Reported measurements

In the laboratory, Ba2Ga5As5 (calculated from X-ray cell, 200 K) shows a density of 5.607 g/cm³.
In the laboratory, LiF (Cr-doped, yellow) shows a density of 2.64 g/cm³.
In the laboratory, InAsTe (cubic, calculated from lattice parameter) shows a density of 6.1 g/cm³.
According to lab measurements, MgH2 (P42/mnm, rutile) has a density of 1.419 g/cm³.
In the laboratory, FeCl3 (R-3, molysite) shows a density of 2.904 g/cm³.
In the laboratory, Gd3Ga5O12 (Nd-doped) shows a density of 7.082 g/cm³.
In the laboratory, VI3 (R-3, 293 K) shows a density of 5.14 g/cm³.
In the laboratory, Fe2SiO4 (fayalite) shows a density of 4.404 g/cm³.